Values from experiment

Experiment gives U3O7 (β, tetragonal, 298 K) a heat capacity of 51.51 cal/(mol K).
Experiments find that MoO3 (298 K) has a heat capacity of 17.6 cal/(mol K).
Experiments find that Ag2S (α, orthorhombic, 298 K) has a heat capacity of 18.29 cal/(mol K).
Experiment gives NiO (298 K) a heat capacity of 10.6 cal/(mol K).
Experiments find that Ca3Al2Si3O12 (298 K) has a heat capacity of 79 cal/(mol K).
Experiment gives SiO2 (298 K) a heat capacity of 11 cal/(mol K).
Experiment gives Al2SiO5 (sillimanite, 298 K) a heat capacity of 30.45 cal/(mol K).
Experiments find that Sb2O3 (orthorhombic, 298 K) has a heat capacity of 24.23 cal/(mol K).
Experiments find that Np (α, 298 K) has a heat capacity of 7 cal/(mol K).
Experiments find that Eu2(SO4)3(H2O)8 (Cc, 298 K) has a heat capacity of 146 cal/(mol K).
Experiment gives PbO (mean value over a temperature interval, 296 K) a heat capacity of 11.57 cal/(mol K).
Experiments find that MgCd (298 K) has a heat capacity of 12.35 cal/(mol K).
Experiment gives SrMoO4 (298 K) a heat capacity of 27.982 cal/(mol K).
Experiments find that LaI3 (298 K) has a heat capacity of 23.899 cal/(mol K).
Experiments find that Li3AlF6 (B, 298 K) has a heat capacity of 48.362 cal/(mol K).
Experiments find that Al2SiO5 (kyanite, 298 K) has a heat capacity of 28 cal/(mol K).